Measured properties

Q: What unit cell has been measured for GdBa2Cu3O7.08 (orthorhombic, as grown under 1 atm O2)?
A: a = 3.84 Å, b = 3.9 Å, c = 11.7 Å.

Task: give the experimental result for ThHg (fcc).
Answer: unit cell a = 4.8 Å